Laboratory data

compound & method & unit cell \\
\hline
Ca4Al2O6Cl2(H2O)10 (β, AFm) & experiment & a = 5.74 Å, c = 46.88 Å \\
B32Al (β-boron type, hexagonal axes) & experiment & a = 10.98 Å, c = 23.82 Å \\
LuF3 (hexagonal high-temperature YF3 type, high-temperature modification, tentative hexagonal cell) & experiment & a = 6.96 Å, c = 8.3 Å \\
Cu12.08Sb4.06S13 (I-43m, tetrahedrite) & experiment & a = 10.33 Å \\
La8NiGe5 (La8NiGe5 type) & experiment & a = 15.59 Å, b = 18.38 Å, c = 11.35 Å \\
CsLa(SO4)2 (triclinic) & experiment & a = 7.94 Å, b = 9.53 Å, c = 5.36 Å \\
NiFe2O4 (Fd-3m, inverse spinel) & experiment & a = 8.34 Å \\
Rb2RhF6 (trigonal) & experiment & a = 5.9 Å, c = 4.8 Å \\
SrRh2 (Fd-3m, Cu2Mg type (C15)) & experiment & a = 7.7 Å \\
Ti3Au (Pm-3n, A15) & experiment & a = 5.1 Å \\
Bi1.8Ga1.2SbO7 (cubic) & experiment & a = 10.39 Å \\
Al6Si2O13 (mullite, orthorhombic) & experiment & a = 7.55 Å, b = 7.69 Å, c = 2.88 Å \\
La0.7Nd0.3Fe11.5Si1.5 (Fm-3c, NaZn13 type) & experiment & a = 11.45 Å \\
CoO (Fm-3m, NaCl type, 295 K) & experiment & a = 4.26 Å \\
GdCo2 (Fd-3m, MgCu2 type) & experiment & a = 7.26 Å \\
LiVO2 (Fd-3m, high-pressure form, cubic) & experiment & a = 8.23 Å \\